Measured properties

[measured] Fe0.65Ni0.35 (fcc, weak itinerant): magnetic order = ferromagnetic
[measured] Er2Eu1Ga0.7Fe4.3O12 (Ia-3d, garnet): magnetic order = ferrimagnetic
[measured] GdCu2 (Imma): magnetic order = antiferromagnetic
[measured] Ta2Co4O9 (P-3c1): magnetic order = antiferromagnetic